Table 9. Band gap of some solids
Material	$E_g$ (eV)
Ce4Sb3	0
CeFe2Ge2	0
Ce3Sn	0
CePd2In	0